Experimental results

formula & method & thermal conductivity [W/(m K)] \\
\hline
Pt (273 to 473 K) & experiment & 66.9 \\
Bi2S3 (Pnma, polycrystal, orthorhombic, lattice part, doped with 0.5 wt% SnCl4, contains nanoscale pores, 673 K) & experiment & 0.53 \\
Mg (873 K) & experiment & 145 \\
SiO2 (quartz, along c, 273 K) & experiment & 11.6 \\
Fe3O4 (film, 100 nm thick film, through-thickness, size-reduced) & experiment & 0.52 \\
CaB6 (cubic) & experiment & 39.3 \\
TiO2 (ceramic, dense, fine-grained, typical value, 773 K) & experiment & 4.5 \\
Ti (77 K) & experiment & 34 \\